Laboratory data

ZrH2 (body-centred tetragonal) | measured | density 5.61 g/cm³
AgFe2S3 (sternbergite, 298 K) | measured | density 4.303 g/cm³
ZnIn2Se4 (tetragonal, calculated from measured lattice constants) | measured | density 5.443 g/cm³
MnSO4(H2O)2 (288 K) | measured | density 2.526 g/cm³
SiO2 (amorphous, transparent fused silica) | measured | density 2.2 g/cm³
TlF3 (Pnma, orthorhombic) | measured | density 8.7 g/cm³
Ca5(PO4)3OH (hydroxyapatite, theoretical full density) | measured | density 3.156 g/cm³
ErIn3S6 (Pbam, orthorhombic, directly measured density) | measured | density 4.81 g/cm³